As measured, SiI4 (Pa-3, cubic) is found to have a melting point of 120.5 °C. KMg3AlSi3O10F2 (fluorphlogopite mica) was studied experimentally, and its melting point equals 1365 °C. As measured, GaCl3 is found to have a melting point of 73 °C. As measured, YB6 is found to have a melting point of 2600 °C. Na2ZrCl6 was studied experimentally, and its melting point equals 648 °C. As measured, Mg2SiO4 (Pnma, forsterite) is found to have a melting point of 1910 °C. As measured, WCl5 is found to have a melting point of 244 °C. Dy (bcc) was studied experimentally, and its melting point equals 1412 °C. As measured, Cr (cubic) is found to have a melting point of 1907 °C. As measured, LaI2 (congruent) is found to have a melting point of 830 °C. NiO (bunsenite) was studied experimentally, and its melting point equals 1990 °C. S (orthorhombic) was studied experimentally, and its melting point equals 112 °C.